Measured properties

## Fe (initial density of shock-test samples)
Measured results
density: 7.8 g/cm³

## AgCuS (Cmcm, stromeyerite, from X-ray cell)
Measured results
density: 6.3 g/cm³

## Pt0.899Ir0.101
Measured results
density: 22 g/cm³

## CaTm2Te4 (CaHo2Se4 type, rhombohedral)
Measured results
density: 6.3 g/cm³

## Ge (high-density Ge)
Measured results
density: 5.9 g/cm³

## Mg3Al2Si3O12 (pyrope, 298 K)
Measured results
density: 3.6 g/cm³

## Ti2AlN (P63/mmc, theoretical density from lattice parameters)
Measured results
density: 4.3 g/cm³

## Ti2(PO4)2O(H2O) (P21)
Measured results
density: 3.1 g/cm³